Reported measurements

Experiment gives Au (film, at 400 nm, thin film, about 31 nm thick) a refractive index of 1.57.
Experiments find that Be(OH)2 (P21, at 589 nm, clinobehoite, middle principal value) has a refractive index of 1.544.
Experiment gives Ca2B6O11(H2O)5 (at 589 nm, colemanite, birefringent, single value) a refractive index of 1.59.
Experiment gives BaTiO3 (at 589 nm, biaxial crystal, least principal value, 363 K) a refractive index of 2.4.